- CdTe (at 10000 nm, 80 K): refractive index (experimental) 2.6
- HFe3Al2(PO4)4F(H2O)18 (at 589 nm, mcauslanite, least principal value): refractive index (experimental) 1.5
- ThSiO4 (at 589 nm, huttonite, greatest principal value): refractive index (experimental) 1.9
- CaSO4(H2O)2 (at 589 nm, monoclinic, middle principal value, 298 K): refractive index (experimental) 1.5
- Al2Si2O5(OH)4 (at 589 nm, dickite, single value for birefringent mineral): refractive index (experimental) 1.6
- H6U(UO2SiO4)6(H2O)30 (P21/c, at 589 nm, swamboite, least principal value): refractive index (experimental) 1.6
- Mn3(AsO4)2(H2O)4 (at 589 nm, least principal value): refractive index (experimental) 1.7
- C (amorphous, film, a-C, dc magnetron sputtered at 500 W): refractive index (experimental) 3
- InSb (zero-frequency limit, electronic part only, 298 K): refractive index (experimental) 3.9
- SiO2 (at 589 nm, low tridymite (α), orthorhombic, greatest principal value): refractive index (experimental) 1.5
- GaP (at 548 nm, at the band-gap wavelength, 300 K): refractive index (experimental) 3.5
- K2CO3(H2O)2 (at 589 nm, monoclinic, middle principal value): refractive index (experimental) 1.4
- SrBi2Ta2O9 (film, at 1064 nm): refractive index (experimental) 2.2
- TlNO3 (at 589 nm, middle principal value): refractive index (experimental) 1.9
- YbOF (at 589 nm, tetragonal, least principal value): refractive index (experimental) 1.7
- KNbO3 (at 488 nm, middle principal value): refractive index (experimental) 2.4
- LiF (film, at 550 nm): refractive index (experimental) 1.4
- In0.44Sn0.03O0.53 (amorphous, film, at 500 nm, 200 nm film, UV-assisted PLD): refractive index (experimental) 2
- MnSO4(H2O) (at 589 nm, monoclinic, middle principal value): refractive index (experimental) 1.6
- Si (at 81633 nm): refractive index (experimental) 3.4
- CaFe3O(Si2O7)(OH) (at 589 nm, ilvaite, natural mineral, reported values vary, middle principal value): refractive index (experimental) 1.9
- NH4ZnF3 (at 589 nm, middle principal value): refractive index (experimental) 1.5
- KNO3 (at 589 nm, orthorhombic, middle principal value, 298 K): refractive index (experimental) 1.5
- BaB2O4 (at 351 nm, along c): refractive index (experimental) 1.6